{"formula": "V2C (298.15 K)", "source": "experimental", "formation enthalpy [kJ/mol]": -138.1}